Experimental results

| composition | unit cell, lab-measured |
|---|---|
| S (orthorhombic, 298 K) | a = 10.437 Å, b = 12.846 Å, c = 24.37 Å |
| LiMnF4 (monoclinic, 298 K) | a = 5.414 Å, b = 4.629 Å, c = 5.694 Å |